Laboratory data

Zn0.83Mg0.17O (film) | measured | band gap 3.6 eV
InN (P63mc, wurtzite, direct) | measured | band gap 0.6 eV
AgGaS2 | measured | band gap 2.5 eV
ZnS (F-43m, zinc-blende, direct, optical absorption, 298 K) | measured | band gap 3.6 eV
(NH4)2Ga2Ge2Se8 (monoclinic) | measured | band gap 1.8 eV
CuSCN | measured | band gap 3.5 eV
ZnO (P63mc, wurtzite, bulk value) | measured | band gap 3.4 eV
MoTe2 (indirect, bulk) | measured | band gap 0.9 eV
CuAlS2 (chalcopyrite, approximate) | measured | band gap 3.5 eV
In2Se3 (α) | measured | band gap 1.2 eV
Ga0.5In0.5P (film, direct, ordered epilayer (sample B), PL peak, photoluminescence, 298 K) | measured | band gap 1.8 eV
Hg0.8Cd0.2Te (F-43m, zincblende, direct, 300 K) | measured | band gap 0.2 eV